Laboratory data

Hg (β (tetragonal)) by measurement -> Debye temperature 93 K
Sn (low-temperature limit, normal state, calorimetric) by measurement -> Debye temperature 200 K
Au (derived from measured sound speeds, elastic) by measurement -> Debye temperature 157 K
CdSnAs2 (T -> 0 K) by measurement -> Debye temperature 234 K
Cu (calorimetric) by measurement -> Debye temperature 344 K
Yb (effective value at T from lattice heat capacity, calorimetric, 4 K) by measurement -> Debye temperature 118 K
Ni (Fm-3m, fcc, from elastic data, elastic) by measurement -> Debye temperature 446 K
Te (low-temperature limit, from T^3 law, calorimetric) by measurement -> Debye temperature 153 K
LiF (from room-temperature elastic constants, elastic, 298 K) by measurement -> Debye temperature 717 K
Ir (from heat capacity at T near half the Debye temperature, calorimetric) by measurement -> Debye temperature 290 K
Au (Fm-3m, fcc) by measurement -> Debye temperature 175 K
FeCl2 (effective value, from Fe-57 recoil-free fraction) by measurement -> Debye temperature 210 K
Pd (mostly from low-temperature calorimetry) by measurement -> Debye temperature 274 K
As (fit at T near theta/2, calorimetric) by measurement -> Debye temperature 275 K
Fe86Co4Zr10 (amorphous, calorimetric) by measurement -> Debye temperature 315 K
Cr by measurement -> Debye temperature 403 K
Co (hexagonal, calculated from elastic constants, elastic) by measurement -> Debye temperature 454 K
Th (measured at about half the Debye temperature) by measurement -> Debye temperature 163 K
Zn (from elastic data, averaged over directions, elastic, 4 K) by measurement -> Debye temperature 305 K
CaF2 (Debye fit near T/theta = 0.3, calorimetric) by measurement -> Debye temperature 470 K
Mn (cubic) by measurement -> Debye temperature 363 K
KBr (Fm-3m, NaCl structure, low-temperature limit, calorimetric, 0 K) by measurement -> Debye temperature 174 K
LaH3 (Fm-3m, cubic, calorimetric) by measurement -> Debye temperature 242 K
LiF (chosen to fit specific heat at 100-300 K, calorimetric, 100 to 300 K) by measurement -> Debye temperature 650 K
KI (low-temperature limit, near 0 K, calorimetric) by measurement -> Debye temperature 132 K
H2O (ice, calorimetric) by measurement -> Debye temperature 315 K
AlN (P63mc, wurtzite) by measurement -> Debye temperature 1150 K
Rb (Im-3m, bcc, low-temperature limit, calorimetric) by measurement -> Debye temperature 56 K
Au (from Mössbauer recoilless fraction) by measurement -> Debye temperature 168 K
Ge (near 0 K, from T^3 law, calorimetric) by measurement -> Debye temperature 363 K
Nb2SnC (211 MAX phase, calorimetric) by measurement -> Debye temperature 324 K
AlSb by measurement -> Debye temperature 294 K